Values from experiment

composition	unit cell (experimental)
Ti2AlN (hexagonal H phase)	a = 2.994 Å